Values from experiment

- W2B5 (hexagonal, theoretical density): density (experimental) 13 g/cm³
- Mn3B4 (Immm, Ta3B4 type, directly measured, not X-ray): density (experimental) 5.9 g/cm³
- CaPb3Al2Si10O27(H2O)3 (P-31c, wickenburgite, measured specific gravity): density (experimental) 3.9 g/cm³
- BaZrSi3O9 (bazirite): density (experimental) 3.8 g/cm³
- CuAl4SO4(OH)12(H2O)3 (chalcoalumite): density (experimental) 2.3 g/cm³
- WC (ceramic, typical value): density (experimental) 16 g/cm³
- B (rhombohedral, 293 K): density (experimental) 2.5 g/cm³
- VAs: density (experimental) 6.3 g/cm³
- Sr(Ca0.33Nb0.67)O3 (perovskite-type): density (experimental) 5.1 g/cm³
- PbCl2 (293 K): density (experimental) 5.8 g/cm³
- ZnSe (CVD, Raytheon Raytran): density (experimental) 5.3 g/cm³
- Ce(SO4)2: density (experimental) 3.9 g/cm³
- Ta3B4 (given as specific gravity): density (experimental) 14 g/cm³
- MgO (Fm-3m, periclase, approximate, natural mineral): density (experimental) 3.6 g/cm³
- Ce6Ga3.33Se14 (hexagonal Ce6Al3.33S14 type): density (experimental) 6.3 g/cm³
- SrB6: density (experimental) 3.4 g/cm³
- MnO (Fm-3m, NaCl type): density (experimental) 5.4 g/cm³
- PbMoO4 (293 K): density (experimental) 6.9 g/cm³
- Al2SiO4F2 (Pnma, topaz, natural mineral, some OH replacing F): density (experimental) 3.5 g/cm³
- Sm4GaSbS9 (orthorhombic, calculated from X-ray cell): density (experimental) 5.3 g/cm³
- NaAlSi3O8 (low albite): density (experimental) 2.6 g/cm³
- InPS4 (tetragonal, calculated from X-ray cell): density (experimental) 3.2 g/cm³
- CaMgSi2O6 (C2/c, diopside, natural mineral sample): density (experimental) 3.3 g/cm³
- (NH4)2HAsO4 (monoclinic): density (experimental) 2 g/cm³
- Ca3(SO4)(CO3)Si(OH)6(H2O)12 (P63, thaumasite, calculated from X-ray cell): density (experimental) 1.9 g/cm³
- K (293.15 K): density (experimental) 0.87 g/cm³
- Hg (solid, 227 K): density (experimental) 14 g/cm³
- Al(OH)3 (monoclinic, 298 K): density (experimental) 2.4 g/cm³
- PbCrO4 (P21/c, crocoite, mean value for natural mineral): density (experimental) 6 g/cm³
- SiO2 (polycrystal, quartz, flint, microcrystalline): density (experimental) 2.6 g/cm³
- Ca5(SiO4)2(CO3) (spurrite, specific gravity of mineral): density (experimental) 3 g/cm³
- Cd3(SO4)3(H2O)8 (298 K): density (experimental) 3.1 g/cm³